- NH4Br (solid, 465 K): transition pressure (lab-measured) 0.06 GPa
- ZrW2O8 (P213, α (cubic), to orthorhombic γ phase, onset, complete at about 0.5 GPa): transition pressure (lab-measured) 0.2 GPa
- Fe (P63/mmc, ε, to α, onset on decreasing pressure, 723 K): transition pressure (lab-measured) 7.5 GPa
- TeO2 (approximate, ferroelastic transition): transition pressure (lab-measured) 0.9 GPa
- Tm (hR9, to hP4): transition pressure (lab-measured) 32 GPa
- ZnGa2Se4 (defect stannite type, tetragonal, to defect NaCl-type cubic; onset, phases coexist to 18.5 GPa): transition pressure (lab-measured) 16 GPa
- Cs (Cs-III, to Cs-IV (8-coordinated)): transition pressure (lab-measured) 4.3 GPa
- CaFeAsF (powder, orthorhombic, to monoclinic, increasing pressure, 40 K): transition pressure (lab-measured) 14 GPa
- LiCd (Fd-3m, NaTl type, to CsCl type, 298 K): transition pressure (lab-measured) 11 GPa
- CaS (Fm-3m, powder, NaCl type, to CsCl type (Pm3m), on compression, approximate onset, 298 K): transition pressure (lab-measured) 40 GPa
- BaWO4 (to amorphous): transition pressure (lab-measured) 47 GPa
- Na (Im-3m, bcc, to fcc (cF4, Cu type), 298 K): transition pressure (lab-measured) 65 GPa
- Cs (fcc, second transition, 11% volume change, attributed to 6s-5d electronic shift): transition pressure (lab-measured) 4.6 GPa
- NaNbO3 (to paraelectric orthorhombic Pbnm, approximate, 298 K): transition pressure (lab-measured) 8 GPa
- PbF2 (Pnma, orthorhombic Pnam, to isosymmetric Pnam phase, Pb coordination 10): transition pressure (lab-measured) 9.8 GPa
- RbH (Pm-3m, CsCl type, to orthorhombic CrB structure): transition pressure (lab-measured) 85 GPa
- Cd0.4Mn0.6Te (F-43m, powder, zincblende, to rocksalt (B1)): transition pressure (lab-measured) 2.5 GPa
- Pm (P63/mmc, hP4-La type, to cF4-Cu type, 298 K): transition pressure (lab-measured) 10 GPa
- Sr (mC12, to tI10.8 incommensurate host-guest structure, 298 K): transition pressure (lab-measured) 46 GPa
- Te (lower of two listed transitions, 298 K): transition pressure (lab-measured) 4.4 GPa
- NH4NO3 (solid, between phases I and II, 437.7 K): transition pressure (lab-measured) 0.49 GPa
- GaP (F-43m, zincblende, to beta-tin or Cmcm): transition pressure (lab-measured) 26 GPa
- Te (to Te-V, 300 K): transition pressure (lab-measured) 29 GPa
- KCl (Fm-3m, NaCl type, to CsCl type, shock compression, along [100]): transition pressure (lab-measured) 2.5 GPa
- Sc2(WO4)3 (Pbcn, orthorhombic, to monoclinic P2_1/a, approximate (± 0.3 GPa), 298 K): transition pressure (lab-measured) 0.6 GPa
- AlAs (ZnS type, to NaCl or NiAs type (coordination 4 to 6)): transition pressure (lab-measured) 7 GPa
- Ho (c (cubic close-packed), to hR24): transition pressure (lab-measured) 58 GPa
- Si (under indentation contact): transition pressure (lab-measured) 12 GPa
- Fe2SiO4 (α (olivine), to γ (spinel), 1473 K): transition pressure (lab-measured) 5.8 GPa
- K (Fm-3m, fcc, to K-III host-guest structure, 298 K): transition pressure (lab-measured) 22 GPa
- Mg2SiO4 (wadsleyite, to spinel, 1873 K): transition pressure (lab-measured) 20 GPa
- CaCO3 (CaCO3-III, to CaCO3-II, on decompression, 298 K): transition pressure (lab-measured) 1.5 GPa